Q: What monoclinic angle β has been measured for (Mg4.5Al1.5)(Si2.5Al1.5)O10(OH)8 (powder, aluminous clinochlore, monoclinic IIb-2)?
A: 96.01 °.

Q: What monoclinic angle β has been measured for Ho(PO3)3 (monoclinic C-form, Ic setting)?
A: 97.08 °.

Task: give the experimental result for Ba1.25Mn8O16 (hollandite).
Answer: monoclinic angle β 89.96 °

Task: give the experimental result for Fe(UO2)2(PO4)2(H2O)8 (bassetite).
Answer: monoclinic angle β 90.5 °

Q: What monoclinic angle β has been measured for Cs2Mo3O10 (K2Mo3O10 type)?
A: 99 °.

Task: give the experimental result for Nb7P4 (monoclinic).
Answer: monoclinic angle β 104.74 °

Task: give the experimental result for Ba2Ce(CO3)3F (kukharenkoite-(Ce)).
Answer: monoclinic angle β 106.58 °

Task: give the experimental result for FeO(OH) (akaganeite (beta)).
Answer: monoclinic angle β 90.63 °

Task: give the experimental result for Sm2Si2O7 (powder, type G (pseudo-orthorhombic, P21/n)).
Answer: monoclinic angle β 90 °

Task: give the experimental result for Ba2K(PO3)5.
Answer: monoclinic angle β 129.17 °

Task: give the experimental result for Tb2SiO5 (RE2[SiO4]O structure type A).
Answer: monoclinic angle β 107.31 °

Q: What monoclinic angle β has been measured for KGaSi3O8 (high sanidine, 298 K)?
A: 116.13 °.

Q: What monoclinic angle β has been measured for RbZn(HSeO3)2Br?
A: 103.57 °.

Task: give the experimental result for V6O13 (monoclinic P21/a, low-temperature phase, below 151 K).
Answer: monoclinic angle β 100.96 °

Q: What monoclinic angle β has been measured for UO3 (β)?
A: 99 °.

Task: give the experimental result for SiO2 (silica-ZSM-12 (MTW), porosil framework, may contain organic template).
Answer: monoclinic angle β 107.7 °

Q: What monoclinic angle β has been measured for Cs4Th(NCS)8(H2O)2 (monoclinic)?
A: 90 °.

Task: give the experimental result for CaNiBP2O7(OH)3 (monoclinic).
Answer: monoclinic angle β 116.34 °

Task: give the experimental result for VO2 (M2, stabilised by slight Cr substitution, monoclinic angle is gamma in setting A112/m).
Answer: monoclinic angle β 91.9 °

Task: give the experimental result for BiBr3 (monoclinic).
Answer: monoclinic angle β 109.65 °

Q: What monoclinic angle β has been measured for FeAsS (arsenopyrite, natural crystal, slightly As-rich)?
A: 112.09 °.

Task: give the experimental result for MgUO2(SO4)2(H2O)11.
Answer: monoclinic angle β 102.22 °

Task: give the experimental result for HCl(H2O)3 (monoclinic).
Answer: monoclinic angle β 123 °

Q: What monoclinic angle β has been measured for Cs(UO2)(PO3)3?
A: 104.3 °.